{"formula": "TlSCN", "source": "lab-measured", "melting point [K]": 507}
{"formula": "Sb (trigonal)", "source": "lab-measured", "melting point [K]": 904}
{"formula": "BeO (approximate value)", "source": "lab-measured", "melting point [K]": 2800}
{"formula": "Pd (fcc)", "source": "lab-measured", "melting point [K]": 1830}
{"formula": "Li4SiO4 (monoclinic)", "source": "lab-measured", "melting point [K]": 1500}
{"formula": "Cu (freezing point)", "source": "lab-measured", "melting point [K]": 1360}
{"formula": "H2O2 (solid)", "source": "lab-measured", "melting point [K]": 272}
{"formula": "NH4SO3NH2", "source": "lab-measured", "melting point [K]": 404}
{"formula": "NiSb2 (incongruent, peritectic decomposition)", "source": "lab-measured", "melting point [K]": 894}
{"formula": "Mg2Al4Si5O18 (cordierite)", "source": "lab-measured", "melting point [K]": 1770}
{"formula": "FeBr2 (II (high-temperature))", "source": "lab-measured", "melting point [K]": 964}
{"formula": "Ni2P2O7 (congruent)", "source": "lab-measured", "melting point [K]": 1670}